[measured] Tb3Co2FeGe2O12: Curie temperature = 103 K
[measured] Gd0.5Dy0.5: Curie temperature = 235 K
[measured] Y1.8Ca1.1Sm0.1Ge1.1Fe3.9O12 (Ia-3d, film, garnet, LPE film, nominal composition): Curie temperature = 443 K
[measured] SrFe12O19 (M-type hexaferrite): Curie temperature = 733 K
[measured] YTiO3 (GdFeO3 type, approximate): Curie temperature = 30 K
[measured] Gd0.6Nd0.4Ni2: Curie temperature = 65 K
[measured] Zn0.95Co0.05O (film, PLD film on sapphire): Curie temperature = 300 K
[measured] NiMnSb (F-43m, C1b): Curie temperature = 728 K
[measured] La0.67Pb0.33Mn0.7Co0.3O3: Curie temperature = 260 K
[measured] Co70Si18B12 (amorphous, melt-spun ribbon, nominal composition): Curie temperature = 391.4 K
[measured] Gd3Fe28.0Cr1.0H4.2 (C2/m, powder): Curie temperature = 571 K
[measured] EuO (slightly nonstoichiometric, oxygen vacancies): Curie temperature = 70 K